Q: What linear thermal expansion coefficient has been measured for Mg (in the basal plane, 373 to 473 K)?
A: 27.4 10⁻⁶/K.